Laboratory data

According to lab measurements, CuO (2p, for Cu) has a core-level binding energy of 933.7 eV. In the laboratory, Fe (3p, for Fe) shows a core-level binding energy of 53 eV. In the laboratory, Y2O3 (film, 3d5/2, sputtered film on nitrided Ge, for Y) shows a core-level binding energy of 156.6 eV. According to lab measurements, MnO2 (2p3/2, for Mn) has a core-level binding energy of 642.6 eV. In the laboratory, Cu2ZnSnS4 (film, 2p3/2, solution-grown film, for S) shows a core-level binding energy of 162 eV. In the laboratory, ZrO2 (1s, C 1s = 284.6 eV reference, for O) shows a core-level binding energy of 529.9 eV. In the laboratory, Sr (3d5/2, for Sr) shows a core-level binding energy of 134.4 eV. According to lab measurements, Tm (4d3/2, for Tm) has a core-level binding energy of 175.5 eV. According to lab measurements, Tm (4p1/2, for Tm) has a core-level binding energy of 385.9 eV. According to lab measurements, Mg3Si4O10(OH)2 (1s, for O) has a core-level binding energy of 532.8 eV. According to lab measurements, Dy (4d, for Dy) has a core-level binding energy of 154 eV. In the laboratory, LiNi0.78Co0.1Mn0.1Cr0.02O2 (2p3/2, fitted Mn3+ component, C 1s = 284.6 eV, for Mn) shows a core-level binding energy of 641.5 eV. In the laboratory, Pb (film, Pb 4f7/2, interfacial metallic component at PbI2/NiO, for Pb) shows a core-level binding energy of 136.7 eV. In the laboratory, Zn (2s, for Zn) shows a core-level binding energy of 1200.7 eV. In the laboratory, Ti (L1, for Ti) shows a core-level binding energy of 564 eV. According to lab measurements, BaTiO3 (film, 1s, sol-gel film annealed at 80 C, hexagonal nanocrystals in amorphous phase, for O) has a core-level binding energy of 529.02 eV. In the laboratory, WS2 (2p1/2, for S) shows a core-level binding energy of 164 eV. According to lab measurements, Ta2O5 (amorphous, film, 1s, as deposited, C 1s at 285.0 eV, for O) has a core-level binding energy of 530.8 eV. In the laboratory, CsCl (5s1/2, for Cs) shows a core-level binding energy of 23.1 eV. In the laboratory, S (2p1/2, from valence band top, for S) shows a core-level binding energy of 163.6 eV. In the laboratory, ReO3 (4f7/2, for Re) shows a core-level binding energy of 44.3 eV. In the laboratory, CuAl0.999Eu0.001O2 (delafossite, Cu 2p3/2, C 1s at 284.6 eV, electrospun fibres, for Cu) shows a core-level binding energy of 933.4 eV. In the laboratory, Y0.80Ca0.20MnO3 (3d5/2, C 1s at 284.8 eV, for Y) shows a core-level binding energy of 156.6 eV. According to lab measurements, S (L3 (2p3/2), for S) has a core-level binding energy of 164 eV. In the laboratory, Sb (3d5/2, metallic Sb, for Sb) shows a core-level binding energy of 528.1 eV. In the laboratory, Ir (5p3/2, for Ir) shows a core-level binding energy of 50.5 eV. In the laboratory, CsPbBr3 (film, cubic perovskite, 4f7/2, for Pb) shows a core-level binding energy of 137 eV. According to lab measurements, TiB2 (film, hexagonal, 2p3/2, Ti-B bond, film containing 4.26 at.% Ni, C 1s at 284.8 eV, for Ti, 298 K) has a core-level binding energy of 454.51 eV. According to lab measurements, FeS (P4/nmm, powder, mackinawite, 2p3/2, for S) has a core-level binding energy of 161.82 eV. In the laboratory, Cu2ZnSnS4 (film, 3d5/2, for Sn) shows a core-level binding energy of 486.8 eV. In the laboratory, Sr (3d5/2, for Sr) shows a core-level binding energy of 134.2 eV. In the laboratory, Pb (5d3/2, for Pb) shows a core-level binding energy of 20 eV.